Experimental results

composition & method & density [g/cm³] \\
\hline
CuAl6(PO4)4(OH)8(H2O)4 (P-1, turquoise, specific gravity) & experiment & 2.8 \\
(NH4)2SiF6 & experiment & 2.01 \\
FeS2 (Pnnm, marcasite) & experiment & 4.8 \\
SiO2 (amorphous, annealed 1300 C 1 h then 1100 C 22 h) & experiment & 2.198 \\
Ca(Gd0.5Nb0.5)O3 (perovskite-type) & experiment & 5.399 \\
Ag8GeS6 (argyrodite, directly measured, below X-ray density, 298 K) & experiment & 6.21 \\
Na3PO4(H2O)12 (P-3c1) & experiment & 1.62 \\
Na3As (P63/mmc, hexagonal) & experiment & 2.328 \\
MoO3 (rhombic, 294 K) & experiment & 4.692 \\
W (bulk form) & experiment & 19.3 \\
ZnSnAs2 (chalcopyrite) & experiment & 5.534 \\
CuI (marshite) & experiment & 5.59 \\
Pt0.678Rh0.322 & experiment & 18.75 \\
FeB & experiment & 6.706 \\
MgO (Fm-3m, periclase) & experiment & 3.57 \\
KAl(SeO4)2(H2O)12 & experiment & 1.986 \\